Measured properties

Experiments find that Sn0.13NbSe1.70 has a superconducting temperature of 5 K. Experiments find that La1.85Sr0.15CuO4 (ceramic, approximate value, sintered sample) has a superconducting temperature of 38 K. Experiments find that YOs3B2 (YOs3B2 type, orthorhombic) has a superconducting temperature of 5.5 K. Experiment gives Pb3Th (cubic) a superconducting temperature of 5.5 K. Experiment gives La4Bi3 (I-43d, anti-Th3P4 type) a superconducting temperature of 0.15 K. Experiment gives Pb (crystalline element) a superconducting temperature of 7.2 K. Experiment gives ScRu2 (Laves) a superconducting temperature of 2.3 K. Experiments find that Pb0.5Cu0.5SrLaCuO5 (P4/mmm, ceramic, (Pb/Cu)-1201, onset, annealed in N2 at 650 C, nominal oxygen content) has a superconducting temperature of 36 K.